- Co (P63/mmc, hcp): elastic constant C44 (measured) 78.3 GPa
- KCl (Fm-3m, NaCl structure, adiabatic, 4.2 K): elastic constant C44 (measured) 6.63 GPa
- AlN (P63mc, wurtzite): elastic constant C44 (measured) 124.6 GPa
- NaBr: elastic constant C44 (measured) 10 GPa
- KBr: elastic constant C44 (measured) 5.2 GPa
- CsI (Pm-3m, CsCl type, 286 K): elastic constant C44 (measured) 6.44 GPa
- CaF2 (4 K): elastic constant C44 (measured) 35.93 GPa
- CuZn (adiabatic, 298 K): elastic constant C44 (measured) 82.4 GPa
- Ge (Fd-3m, diamond structure): elastic constant C44 (measured) 67.3 GPa
- Ge: elastic constant C44 (measured) 66 GPa
- Nb0.832Mo0.168 (Im-3m, bcc, 300 K): elastic constant C44 (measured) 29.5 GPa
- MgO: elastic constant C44 (measured) 164.6 GPa
- Tl (hexagonal, adiabatic, 298 K): elastic constant C44 (measured) 7.3 GPa
- KCl (cubic, 298 K): elastic constant C44 (measured) 6.27 GPa
- K (Im-3m, bcc, 295 K): elastic constant C44 (measured) 1.88 GPa
- Li (Im-3m, bcc, 298 K): elastic constant C44 (measured) 8.89 GPa
- Mg2Sn (Fm-3m): elastic constant C44 (measured) 36.6 GPa
- ZrB2 (P6/mmm, hexagonal): elastic constant C44 (measured) 248 GPa
- NaF (Fm-3m, NaCl structure, adiabatic, 4.2 K): elastic constant C44 (measured) 28.99 GPa
- Al71Ni16Co13 (decagonal quasicrystal (S1-type superstructure)): elastic constant C44 (measured) 70.19 GPa
- Mo (Im-3m, bcc, 298 K): elastic constant C44 (measured) 110 GPa
- CaMgSiO4 (monticellite (olivine), 298 K): elastic constant C44 (measured) 50.6 GPa
- (Fe0.76Mg0.21Ca0.03)3Al2Si3O12 (garnet): elastic constant C44 (measured) 92.7 GPa
- NH4H2PO4 (tetragonal paraelectric, 293 K): elastic constant C44 (measured) 8.7 GPa
- GaAs (F-43m, zinc blende, 300 K): elastic constant C44 (measured) 59.5 GPa
- Fe (200 K): elastic constant C44 (measured) 119.7 GPa
- Cu3Au: elastic constant C44 (measured) 66.3 GPa
- TiN (film): elastic constant C44 (measured) 163 GPa
- CaMgSi2O6 (diopside): elastic constant C44 (measured) 74 GPa
- Pb0.9895Tl0.0105 (296 K): elastic constant C44 (measured) 14.72 GPa
- GaAs (F-43m, zincblende, pure): elastic constant C44 (measured) 59.4 GPa
- Cu (298 K): elastic constant C44 (measured) 75.8 GPa